By experiment, one obtains for Ag (initial density of shock-compression sample) a density of 10.49 g/cm³.
By experiment, one obtains for PuC2 a density of 10.881 g/cm³.